Experimental results

Measurements on H2 (solid, triple point of equilibrium hydrogen) yield a melting point of 13.803 K.
Measurements on Tl yield a melting point of 576.2 K.
Measurements on Ne (solid, triple point, isotope 20Ne) yield a melting point of 24.541 K.
Measurements on Bi2Te3 yield a melting point of 850 K.
By experiment, one obtains for Cu2ZnGeTe4 a melting point of 823 K.
By experiment, one obtains for Th (Im-3m, β, bcc) a melting point of 2023 K.
Measurements on SO3 (long-chain form) yield a melting point of 306.7 K.
Measurements on N2 (solid) yield a melting point of 62.99 K.
Measurements on CuF2 yield a melting point of 1109 K.
By experiment, one obtains for Kr (solid, bulk) a melting point of 116 K.
Measurements on Al0.3CoCrFeNi (fcc, as-cast) yield a melting point of 1655 K.
Measurements on AgGaTe2 yield a melting point of 993 K.
Measurements on TlAsTe2 yield a melting point of 475 K.
By experiment, one obtains for WC (incongruent) a melting point of 3050 K.
Measurements on S (α) yield a melting point of 386 K.
Measurements on SrMoO4 yield a melting point of 1763 K.